Reported measurements

[measured] Cd (for Ag, in the basal plane, 478 to 583 K): activation energy of diffusion = 105 kJ/mol
[measured] Co0.76Ti0.24 (polycrystal, Co3Ti, for Co, 1074 to 1323 K): activation energy of diffusion = 174 kJ/mol
[measured] Fe0.5463Ni0.4537 (polycrystal, for Fe, 1298 to 1548 K): activation energy of diffusion = 295.4 kJ/mol
[measured] Al2O3 (R-3c, corundum, for O, along c): activation energy of diffusion = 527 kJ/mol